Measured properties

Task: give the experimental result for SiO2 (amorphous, fused quartz, 298 K).
Answer: longitudinal speed of sound 5.9 km/s